Reported measurements

| formula | static permittivity, experimental |
|---|---|
| BaTiO3 | 1260 |
| LiNbO3 (clamped (constant strain), along c) | 27.9 |
| PbSe (Fm-3m, rock-salt) | 231 |
| MgO (100 Hz to 100 MHz, 298 K) | 9.65 |
| BN (ceramic, hot-pressed, at 10 GHz, 293 K) | 4.15 |
| SrTiO3 (rounded value) | 300 |
| HIO3 (α, neither constant stress nor constant strain, along b) | 12.4 |
| Sr2Ta1.4Nb0.6O7 (film) | 40 |